By experiment, one obtains for Fe3Sn (P63/mmc, Ni3Sn type, high-temperature phase) a unit cell of a = 5.46 Å.

By experiment, one obtains for Cu2SnS3 (cubic) a unit cell of a = 5.445 Å.

By experiment, one obtains for NH4Al(SO4)2 (P321, H3_2 type) a unit cell of a = 4.737 Å, c = 8.281 Å.

Measurements on Nd(OH)3 (hexagonal) yield a unit cell of a = 6.42 Å.

By experiment, one obtains for K0.44Cr2F6 (hexagonal tungsten bronze type) a unit cell of a = 7.287 Å, c = 7.365 Å.

By experiment, one obtains for Al3(UO2)(PO4)3(OH)2(H2O)13 (moreauite) a unit cell of a = 23.41 Å, b = 21.44 Å, c = 18.34 Å.

Measurements on Nb3Sb (Pm-3n, β-W) yield a unit cell of a = 5.263 Å.

By experiment, one obtains for ZnV2O4 (Fd-3m, spinel) a unit cell of a = 8.393 Å.

By experiment, one obtains for Sr2TbSbO6 (tetragonal) a unit cell of a = 8.28 Å, c = 8.248 Å.

By experiment, one obtains for ZnWO4 (sanmartinite, wolframite type) a unit cell of a = 4.691 Å, b = 5.72 Å, c = 4.925 Å.

By experiment, one obtains for GeSb6Te10 (trigonal) a unit cell of a = 4.254 Å, c = 102.02 Å.

By experiment, one obtains for Ba7.98Ga15.64Cu0.15Sn30.24 (I-43m, type-VIII clathrate, 300 K) a unit cell of a = 11.601 Å.